Laboratory data

- Fe7S8 (P3121, 3C pyrrhotite, synthetic, metastable trigonal form): unit cell (experimental) a = 6.852 Å, c = 17.046 Å
- USnNi4 (F-43m, MgCu4Sn type): unit cell (experimental) a = 6.984 Å
- BaTi6V2O16(H2O) (mannardite, natural sample, supercell with quintuple c): unit cell (experimental) a = 10.071 Å, c = 14.81 Å
- Cs (Im-3m, bcc, 263 K): unit cell (experimental) a = 6.14 Å
- Na3VO4 (P213, high-temperature cubic): unit cell (experimental) a = 7.62 Å
- Na2SeO4(H2O)10: unit cell (experimental) a = 11.65 Å, b = 10.62 Å, c = 13.06 Å
- Ba0.5OsO3 (body-centred cubic): unit cell (experimental) a = 9.33 Å
- Tl2Ba2CaCu2O8 (I4/mmm): unit cell (experimental) a = 3.856 Å, c = 29.186 Å
- SiO2 (stishovite, 298 K): unit cell (experimental) a = 4.18 Å, c = 2.66 Å
- Mg0.9Al0.2Si0.9O3 (perovskite): unit cell (experimental) c = 6.934 Å
- Be5Pd (F-43m, C15b, disordered): unit cell (experimental) a = 5.982 Å
- Ag2S (acanthite): unit cell (experimental) a = 9.47 Å, b = 6.92 Å, c = 8.28 Å
- Pb3SeO5 (plumboselite, orthorhombic): unit cell (experimental) a = 10.538 Å, b = 10.745 Å, c = 5.758 Å
- Mg0.976Fe0.024Al2O4 (Fd-3m, spinel): unit cell (experimental) a = 8.089 Å
- Sb4S5Cl2 (orthorhombic): unit cell (experimental) a = 10.53 Å, b = 9.38 Å, c = 11.08 Å
- Ca9PbCO3(PO4)6 (P63/m, H5_7 type): unit cell (experimental) a = 9.43 Å, c = 6.89 Å
- Mn3.944Zn0.056N0.986 (powder, perovskite type): unit cell (experimental) a = 3.87 Å
- LiAl5O8 (Fd-3m, zeta alumina, cubic): unit cell (experimental) a = 7.9 Å
- Sn2P2S6 (monoclinic, first modification): unit cell (experimental) a = 9.362 Å
- BiNBa3 (P63/mmc, 2H, BaNiO3 type): unit cell (experimental) a = 7.611 Å, c = 6.679 Å
- Tl0.7Sr2Pr0.3CuO5: unit cell (experimental) a = 3.733 Å, c = 8.951 Å
- Ba2In2O5 (brownmillerite): unit cell (experimental) a = 16.719 Å, b = 6.083 Å, c = 5.956 Å
- BaCdS2 (orthorhombic): unit cell (experimental) a = 7.278 Å, b = 4.167 Å, c = 13.919 Å
- Li (P63/mmc, alpha, hcp (Mg type), below 72 K): unit cell (experimental) a = 3.111 Å